Reported measurements

## Co (majority-spin (up) electrons)
Experimental results
electron mean free path: 5.5 nm

## Ru (film, sputtered film on oxidised Si)
Experimental results
electron mean free path: 5.8 nm

## CoSi2 (film, electrons at Fermi level, 77 K)
Experimental results
electron mean free path: 32 nm